## TiN (fcc)
Measured results
melting point: 2930 °C

## Pt0.861Cu0.139 (liquidus, 5 wt% Cu)
Measured results
melting point: 1745 °C

## Sr4KLiNb10O30 (approximate)
Measured results
melting point: 1430 °C

## Pt0.697Ir0.303 (composition converted from wt%)
Measured results
melting point: 1885 °C